In the laboratory, RbI (Fm-3m, NaCl type, approximate, temperature dependent) shows a Debye temperature of 110 K.
According to lab measurements, NiO (Fm-3m) has a Debye temperature of 495 K.